Laboratory data

When Ag1.55Cu0.45S (III, tetragonal, 298 K) is measured, the density is 6.845 g/cm³.
Researchers measured MgSiO3 (R-3, ilmenite structure, 298 K) and found that its density is 3.795 g/cm³.
When Fe (298 K) is measured, the density is 7.8672 g/cm³.
Researchers measured Na1.5SmGeSe4.25 (monoclinic, calculated from X-ray cell, 100 K) and found that its density is 4.771 g/cm³.
Researchers measured KAlSiO4 (specific gravity) and found that its density is 2.6 g/cm³.
When BeBr2 (orthorhombic) is measured, the density is 3.47 g/cm³.
When Ca2SiO4 (monoclinic) is measured, the density is 3.27 g/cm³.
Researchers measured Nb (298 K) and found that its density is 8.67 g/cm³.
When Al3Nb (I4/mmm, DO22, approximate) is measured, the density is 4.5 g/cm³.
Researchers measured CaAl4O7 (printed as relative density) and found that its density is 2.91 g/cm³.
Researchers measured B (powder, H-108 (hexagonal)) and found that its density is 2.367 g/cm³.
When LiZn0.5Mn1.5O4 (spinel, ordered structure) is measured, the density is 4.495 g/cm³.
Researchers measured LiTaO3 (trigonal, 298 K) and found that its density is 7.45 g/cm³.
Researchers measured FeIn2S3.5Se0.5 (Fd-3m, spinel, 298 K) and found that its density is 4.7 g/cm³.
Researchers measured Hg(NO3)2(H2O)0.5 and found that its density is 4.4 g/cm³.
When SiC (true density) is measured, the density is 3.22 g/cm³.
When CaZn(AsO4)(OH) (P212121, austinite, calculated from X-ray cell) is measured, the density is 4.37 g/cm³.
Researchers measured C (graphite, ideal graphite) and found that its density is 2.266 g/cm³.
Researchers measured Mn3Ga2Ge3O12 (Ia-3d, garnet) and found that its density is 5.492 g/cm³.
When Au (specific gravity relative to water) is measured, the density is 19.3 g/cm³.
When KOCN (tetragonal) is measured, the density is 2.048 g/cm³.
Researchers measured Po (β, rhombohedral, 298 K) and found that its density is 9.352 g/cm³.
When NaI (cubic, 277 K) is measured, the density is 3.665 g/cm³.
Researchers measured BN (cubic, approximate) and found that its density is 3.5 g/cm³.
Researchers measured Se (grey, hexagonal) and found that its density is 4.81 g/cm³.
When Be (P63/mmc, hcp) is measured, the density is 1.86 g/cm³.
Researchers measured K2Fe4(AsO4)3(OH)5(H2O)6.3 (pharmacosiderite, cubic) and found that its density is 2.8 g/cm³.
When Pu3Al (SrPb3 type) is measured, the density is 13.45 g/cm³.
When Ba2.62Pb1.38Sb4S10 (calculated from X-ray cell) is measured, the density is 5.045 g/cm³.
Researchers measured CaAl4O7 (monoclinic) and found that its density is 2.9 g/cm³.
When TiN (film, fcc) is measured, the density is 5.3 g/cm³.
Researchers measured Na2SO4(H2O)10 (mirabilite, specific gravity of mineral) and found that its density is 1.5 g/cm³.